Measured properties

compound, source, melting point [°C]
Bi2O3 (δ), experimental, 830